{"formula": "RbCl (Fm-3m, rock salt)", "source": "measured", "elastic constant C12 [GPa]": 6.2}
{"formula": "Ge (300 K)", "source": "measured", "elastic constant C12 [GPa]": 48}
{"formula": "Fe2SiO4 (fayalite, 360 K)", "source": "measured", "elastic constant C12 [GPa]": 94.4}
{"formula": "Th (cubic, 300 K)", "source": "measured", "elastic constant C12 [GPa]": 48.9}
{"formula": "CsI (Pm-3m, CsCl type, adiabatic, 298 K)", "source": "measured", "elastic constant C12 [GPa]": 6.61}
{"formula": "Cu2O (cubic)", "source": "measured", "elastic constant C12 [GPa]": 105}
{"formula": "Mg1.84Fe0.15SiO4 (olivine)", "source": "measured", "elastic constant C12 [GPa]": 59}
{"formula": "Mg1.86Fe1.08Ca0.06Al2Si3O12 (garnet, 298 K)", "source": "measured", "elastic constant C12 [GPa]": 110}